Experimental results

composition & method & Néel temperature [K] \\
\hline
NdRhPb (P-62m, ZrNiAl type, upper of two successive transitions) & experiment & 3.6 \\
NiO & experiment & 523.7 \\
Tb (paramagnetic to helical antiferromagnetic) & experiment & 230 \\
Mn & experiment & 100 \\
USb (Fm-3m, NaCl type) & experiment & 243 \\
TbNi2B2C & experiment & 15 \\
Nd0.5Sr0.5MnO3 (ferromagnetic metal to CE-type antiferromagnet on cooling, concomitant with charge/orbital ordering) & experiment & 160 \\
Ho3Al5O12 (approximate) & experiment & 0.95 \\
GdBa2Cu3O7 (oxygen content 7-x) & experiment & 2.22 \\
Gd0.5Y0.5 & experiment & 182 \\
NdFeO3 (orthorhombic, Fe sublattice ordering, hydrothermal sample) & experiment & 686 \\
NpPt (Cmcm, CrB type) & experiment & 27 \\
BiFeO3 (G-type with long-period cycloid) & experiment & 640 \\
CeMo6S8 (magnetic ordering, probably antiferromagnetic) & experiment & 2.5 \\
CrAs (Pnma) & experiment & 280 \\
FeO & experiment & 187 \\